## Fe (Im-3m, α (bcc), for Mo)
Lab-measured results
diffusion prefactor D0: 3.467 cm²/s

## Sn (for Sn)
Lab-measured results
diffusion prefactor D0: 7.7 cm²/s

## Ag0.9795Al0.0205 (polycrystal, for Ag, 973 to 1123 K)
Lab-measured results
diffusion prefactor D0: 0.25 cm²/s

## Ti (polycrystal, β, high-activation-energy term of two-exponential fit, for Nb, 1273 to 1923 K)
Lab-measured results
diffusion prefactor D0: 9.5 cm²/s

## U (Im-3m, γ, for Au)
Lab-measured results
diffusion prefactor D0: 0.0205 cm²/s

## Fe0.515Cr0.485 (for Fe, 1273 to 1473 K)
Lab-measured results
diffusion prefactor D0: 15.8 cm²/s

## ZnSe (for Se, 1273 to 1323 K)
Lab-measured results
diffusion prefactor D0: 0.23 cm²/s

## Pr (polycrystal, α, for Co, 885 to 1036 K)
Lab-measured results
diffusion prefactor D0: 0.047 cm²/s

## Ti (Im-3m, β, above about 1200 C, for Cr)
Lab-measured results
diffusion prefactor D0: 14 cm²/s

## NaAlSi3O8 (albite, Ab 98.6 composition, for O, 673 to 1073 K)
Lab-measured results
diffusion prefactor D0: 2.5e-08 cm²/s

## Pb (for Pb)
Lab-measured results
diffusion prefactor D0: 1 cm²/s

## Al (for Zn, 438 to 918 K)
Lab-measured results
diffusion prefactor D0: 0.18 cm²/s

## Mo0.8W0.2 (polycrystal, for W, 1673 to 2673 K)
Lab-measured results
diffusion prefactor D0: 1.7 cm²/s

## Mg2SiO4 (olivine, Ni-Mg interdiffusion, extrapolated to pure forsterite, for Ni, along c)
Lab-measured results
diffusion prefactor D0: 223 cm²/s

## Nb (Im-3m, bcc, for N)
Lab-measured results
diffusion prefactor D0: 0.0072 cm²/s

## Zr (α, for O)
Lab-measured results
diffusion prefactor D0: 5.4 cm²/s

## Ag (for Ag)
Lab-measured results
diffusion prefactor D0: 0.724 cm²/s

## Ti0.951Co0.049 (polycrystal, for Ti, 1076 to 1573 K)
Lab-measured results
diffusion prefactor D0: 0.0141 cm²/s

## Si (low dopant concentration, for Ga)
Lab-measured results
diffusion prefactor D0: 3.6 cm²/s

## ZnO (powder, in zinc vapour, for Zn, 993 to 1113 K)
Lab-measured results
diffusion prefactor D0: 0.4 cm²/s

## Fe (γ, for C)
Lab-measured results
diffusion prefactor D0: 0.2 cm²/s

## NiO (bulk (lattice) diffusion, for Ni)
Lab-measured results
diffusion prefactor D0: 0.022 cm²/s

## W (low-energy term of two-exponential fit, for W, 1703 to 3413 K)
Lab-measured results
diffusion prefactor D0: 0.04 cm²/s

## Fe (Fm-3m, γ, for O, 1173 to 1573 K)
Lab-measured results
diffusion prefactor D0: 5.75 cm²/s

## Ni3Al (Pm-3m, L1_2 (Cu3Au type), for Ni)
Lab-measured results
diffusion prefactor D0: 1 cm²/s

## Fe10.4Co89.6 (polycrystal, fcc, above the ferromagnetic range, for Co)
Lab-measured results
diffusion prefactor D0: 0.0161 cm²/s

## Ti (β, dilute, below 1940 K, for O)
Lab-measured results
diffusion prefactor D0: 1.6 cm²/s

## MgO (Fm-3m, rocksalt, doped with 900 ppm Ca, for O)
Lab-measured results
diffusion prefactor D0: 0.00032 cm²/s

## AgCl (for Br)
Lab-measured results
diffusion prefactor D0: 90 cm²/s

## Fe (polycrystal, for N, 253 to 433 K)
Lab-measured results
diffusion prefactor D0: 0.005 cm²/s

## Fe (Fm-3m, γ, for H, 1223 to 1664 K)
Lab-measured results
diffusion prefactor D0: 0.0067 cm²/s

## Ge (low-defect crystal, for Co, 1023 to 1123 K)
Lab-measured results
diffusion prefactor D0: 0.16 cm²/s